Reported measurements

Experiment gives NaFe6(PO4)4(OH)6(H2O)2 (natrodufrénite) a monoclinic angle β of 112 °.
Experiment gives Fe3(PO4)2(H2O)8 (vivianite) a monoclinic angle β of 103 °.
Experiments find that PbCuP2O7 (form I, alpha-Ca2P2O7 type) has a monoclinic angle β of 90 °.
Experiment gives SmB9O13(OH)4(H2O) a monoclinic angle β of 90 °.
Experiment gives Pb5SO8 (monoclinic) a monoclinic angle β of 91 °.
Experiments find that Pt(NH3)2Cl2 has a monoclinic angle β of 96 °.
Experiments find that Pb0.5Cr5Se8 (monoclinic) has a monoclinic angle β of 105 °.
Experiments find that Li2SO4 (monoclinic) has a monoclinic angle β of 108 °.